According to lab measurements, K2CO3 (I) has a melting point of 1170 K.

In the laboratory, Na2CO3(H2O)10 (loses water on melting) shows a melting point of 306 K.

According to lab measurements, NbC has a melting point of 3670 K.

In the laboratory, H4P2O7 (form I) shows a melting point of 328 K.

According to lab measurements, H2 (solid, hydrogen deuteride, HD) has a melting point of 17 K.

According to lab measurements, Se (equilibrium melting temperature, best available value) has a melting point of 494 K.

In the laboratory, Pb (Fm-3m, fcc) shows a melting point of 601 K.

According to lab measurements, Pt (solidification temperature at 101325 Pa) has a melting point of 2040 K.

According to lab measurements, NbF5 has a melting point of 351 K.

According to lab measurements, N2 (β) has a melting point of 63 K.

In the laboratory, Yb shows a melting point of 1100 K.

According to lab measurements, (ZrO)2P2O7 (congruent) has a melting point of 2340 K.

According to lab measurements, Cu2O (Cu2O type) has a melting point of 1500 K.

According to lab measurements, Sn has a melting point of 505 K.

According to lab measurements, PbI2 has a melting point of 680 K.

According to lab measurements, Hf2Si (I4/mcm, C16) has a melting point of 2360 K.

According to lab measurements, Zr has a melting point of 2120 K.

According to lab measurements, CaTlP3O9 has a melting point of 1090 K.

In the laboratory, ZrAl2 shows a melting point of 1920 K.

According to lab measurements, AgI (Im-3m, α, cubic b.c. (B23)) has a melting point of 831 K.

According to lab measurements, Ca2MgSi2O7 (akermanite) has a melting point of 1730 K.

In the laboratory, Ag2PdCl4 (incongruent (peritectic)) shows a melting point of 582 K.

In the laboratory, ThS (cubic, column does not distinguish melting from decomposition) shows a melting point of 2500 K.

In the laboratory, EuO (reported values spread ±158 K) shows a melting point of 2130 K.

According to lab measurements, SmPO4 has a melting point of 2310 K.

According to lab measurements, Na2WO4 (orthorhombic) has a melting point of 971 K.

In the laboratory, UB4 (tetragonal) shows a melting point of 2760 K.

In the laboratory, HfO2 (cubic) shows a melting point of 3050 K.

In the laboratory, BeCl2 shows a melting point of 683 K.

In the laboratory, CoSb0.98 shows a melting point of 1480 K.

According to lab measurements, AgInS2 (I-42d, chalcopyrite) has a melting point of 1150 K.

According to lab measurements, KI (cubic) has a melting point of 954 K.